N2 (solid, measurement temperature between 1 and 300 K) | measured | bulk modulus 1.2 GPa
KBr (0 K) | measured | bulk modulus 17.6 GPa
Pb (measurement temperature between 1 and 300 K) | measured | bulk modulus 43 GPa
NbC0.964 (polycrystal, hot-pressed, adjusted to zero porosity, 298 K) | measured | bulk modulus 303 GPa
FeS2 (Pnnm, marcasite, 298 K) | measured | bulk modulus 146.5 GPa
NH4H2PO4 (I-42d) | measured | bulk modulus 27.9 GPa
RbF (Fm-3m, rocksalt, isothermal, from compiled elastic constants, 298 K) | measured | bulk modulus 26.68 GPa
Ag (silver, adiabatic, 298 K) | measured | bulk modulus 102 GPa
MgO (adiabatic) | measured | bulk modulus 162.8 GPa
ZrB2 | measured | bulk modulus 218 GPa
KCl (isothermal, 295 K) | measured | bulk modulus 17.35 GPa
Si (300 K) | measured | bulk modulus 99.3 GPa